- GeSe0.7Te0.3 (hexagonal, 682 K): unit cell (lab-measured) a = 3.85 Å, c = 15.75 Å
- In2S3 (I41/amd, β, tetragonal): unit cell (lab-measured) a = 7.62 Å
- Ca5(SiO4)2(SO4) (orthorhombic, axis setting with a = 1018 pm): unit cell (lab-measured) c = 6.825 Å
- Al2Pu (Fd-3m, MgCu2 type, Al-rich): unit cell (lab-measured) a = 7.836 Å
- YMnO3 (P63cm, hexagonal): unit cell (lab-measured) a = 6.14 Å, c = 11.4 Å
- CoTl4(P3O9)2: unit cell (lab-measured) a = 7.22 Å, c = 19.62 Å
- Ni3(AsO4)2(H2O)8 (annabergite): unit cell (lab-measured) a = 10.142 Å, b = 13.31 Å, c = 4.707 Å
- BaZrO3 (cubic): unit cell (lab-measured) a = 4.185 Å
- Cd0.5Nb6Se8 (hexagonal): unit cell (lab-measured) a = 9.998 Å, c = 3.465 Å
- Li (Fm-3m, fcc (A1), formed by deformation at 80 K, 79 K): unit cell (lab-measured) a = 4.41 Å
- Cu2MgSiSe4 (orthorhombic): unit cell (lab-measured) a = 7.953 Å, b = 6.797 Å, c = 6.507 Å
- CeNi (CrB type (Bf)): unit cell (lab-measured) a = 3.77 Å, b = 10.46 Å, c = 4.37 Å